composition	density (experimental) [g/cm³]
FeS (293 K)	4.6
CaTiO3 (Pnma, perovskite)	4.12
Rh2Ge	11
Tc (298 K)	11.4
CsClO3	3.568
Mg(OH)2 (brucite)	2.33
Na2CO3(H2O)10 (monoclinic, approximate value, 298 K)	1.5
CaZrSi2O7 (C2, gittinsite, calculated from cell)	3.624
RbZr2(PO4)3 (X-ray density)	3.48
Tl (Im-3m, β, bcc (A2), solid at the melting point, 576.65 K)	11.509
MnF3 (C2/c, powder, monoclinic, VF3 type, 291 K)	3.701
BN (powder, hexagonal, true density)	2.27
MgCO3(H2O)5 (lansfordite, monoclinic)	1.73
K2SO4 (given as specific gravity)	2.66
Ti (specific gravity of solid metal)	4.54
Nd2O3	7.2
(NH4)16Zn16(B8P24O96) (cubic, calculated from X-ray cell)	2.688
Sn3O(OH)2Cl2 (abhurite, measured specific gravity)	4.29
La3Ga5.5Nb0.5O14 (langanite)	6.029
FeTiO3 (R-3, ilmenite, specific gravity of mineral)	4.75
MnSiO3 (rhodonite, natural mineral, may contain Ca)	3.62
Mg2Si2O6 (enstatite (orthorhombic))	3.21
LaH2 (fcc)	5.14
MgSiO3	3.28
Pb0.88La0.12Zr0.6305Ti0.3395O3 (ceramic, theoretical density from X-ray cell)	7.784
Li4NbS4 (Fm-3m, powder, antifluorite, mechanochemically prepared, may contain amorphous phase)	2.82
Zr2TlN (P63/mmc, M2AX (211 MAX phase), theoretical density from lattice parameters)	9.6
AmH3 (hexagonal)	9.76
KNdP4O12 (P21, monoclinic)	3.38
SeO2 (selenolite, 299 K)	4.161
Ce2S3 (orthorhombic)	5.18
Th0.015Nb0.06W0.94O3 (tetragonal, calculated from lattice constants)	7.14